Experimental results

formula	magnetic order (measured)
Ce2.15Pd1.95In0.9 (P4/mbm, polycrystal, Mo2B2Fe type)	ferromagnetic
Nd2NiO4 (K2NiF4 type)	antiferromagnetic
Cr2Ge2Te6 (R-3)	ferromagnetic
Gd2BrC	ferromagnetic
La0.5Ba0.5CoO2.6 (Pm-3m, powder, cubic perovskite, G-type, 2 K)	antiferromagnetic
UAs (Fm-3m, NaCl type, type IA double-k below 62 K, type I above)	antiferromagnetic
LaVO3 (P21/c, perovskite, C-type)	antiferromagnetic
LaMnOSb	antiferromagnetic
CuBrLaNb2O7 (P4/mmm, collinear)	antiferromagnetic
Mn3GaC	antiferromagnetic
Bi2Fe(SeO3)2OCl3 (P21/m, powder, monoclinic)	antiferromagnetic
UCu2Si2 (I4/mmm, ThCr2Si2 type)	ferromagnetic